zirconium pyrovanadate
Bandgap: 2.05 eV

zirconium ruthenium phosphide (ZrRuP)
Bandgap: 0 eV